Laboratory data

- Ta (Im-3m, bcc, 1273 K): resistivity (experimental) 54.8 μΩ cm
- MoSi2 (tetragonal, 1373 K): resistivity (experimental) 193 μΩ cm
- Pr (273 K): resistivity (experimental) 70.7 μΩ cm
- Pd0.4Ag0.6: resistivity (experimental) 20.4 μΩ cm
- Er (295 K): resistivity (experimental) 81.2 μΩ cm
- In: resistivity (experimental) 7.18 μΩ cm
- Rh (wrought metal, 293 K): resistivity (experimental) 4.5 μΩ cm
- Mg (300 K): resistivity (experimental) 4.41 μΩ cm
- Co9S8 (300 K): resistivity (experimental) 80 μΩ cm
- Pt0.826Rh0.174 (polycrystal, annealed wire, 293 K): resistivity (experimental) 18.8 μΩ cm
- W (2003 K): resistivity (experimental) 60 μΩ cm
- W (drawn, 293 K): resistivity (experimental) 5.6 μΩ cm